composition	electronic permittivity (experimental)
AlSb	10
ZnSiP2 (in the basal plane)	9.6
Na0.02Ca0.98Al1.98Si2.02O8 (plagioclase, above 10^12 Hz)	2.5
KF (Fm-3m, rocksalt, long-wavelength electronic)	1.8
Bi2S3 (orthorhombic)	11
KBr (low temperature)	2.4
HgS (synthetic crystal, in the basal plane, 80 K)	5.4